Laboratory data

## Si (Fd-3m, diamond cubic)
Lab-measured results
bulk modulus: 98.74 GPa

## Ag (cubic, adiabatic, 298 K)
Lab-measured results
bulk modulus: 102 GPa

## Zn (zero-temperature value, 0 K)
Lab-measured results
bulk modulus: 66.1 GPa

## MgF2
Lab-measured results
bulk modulus: 101.32 GPa

## Al
Lab-measured results
bulk modulus: 77.8 GPa

## Ca3Cr2Si3O12 (Ia-3d, powder, uvarovite, isothermal)
Lab-measured results
bulk modulus: 162 GPa

## PbMoO4 (adiabatic, Hill average from single-crystal elastic constants, 298 K)
Lab-measured results
bulk modulus: 70.71 GPa

## Mg (P63/mmc, hcp)
Lab-measured results
bulk modulus: 35.43 GPa

## KCl (low-temperature value, taken as 0 K)
Lab-measured results
bulk modulus: 19.7 GPa

## Yb (measurement temperature between 1 and 300 K)
Lab-measured results
bulk modulus: 13.3 GPa

## Al (Fm-3m, fcc, 298 K)
Lab-measured results
bulk modulus: 76 GPa

## Na0.7WO3 (cubic, adiabatic, from single-crystal elastic constants, 436 K)
Lab-measured results
bulk modulus: 139 GPa

## Mg (P63/mmc, hcp, 298 K)
Lab-measured results
bulk modulus: 35 GPa

## Ni
Lab-measured results
bulk modulus: 186.4 GPa

## Mg0.95Si0.95Al0.1O3 (perovskite, K' fixed at 4, fitted to 29-57 GPa data, 298 K)
Lab-measured results
bulk modulus: 267 GPa

## CaCO3 (calcite, adiabatic, 298 K)
Lab-measured results
bulk modulus: 73.3 GPa

## YBa2Cu3O6.93 (Birch fit at low pressure with B' = 28)
Lab-measured results
bulk modulus: 115 GPa

## Pb (isothermal, 160 K)
Lab-measured results
bulk modulus: 45.3 GPa

## MgAl2O4 (spinel, isotropic polycrystalline average)
Lab-measured results
bulk modulus: 203.1 GPa

## RbBr
Lab-measured results
bulk modulus: 13.2 GPa

## Fe2SiO4 (powder, fayalite)
Lab-measured results
bulk modulus: 123.9 GPa

## Cu (fcc)
Lab-measured results
bulk modulus: 140 GPa

## Sn (polycrystal, rolled)
Lab-measured results
bulk modulus: 54 GPa

## Ca5(PO4)3OH (hexagonal)
Lab-measured results
bulk modulus: 89 GPa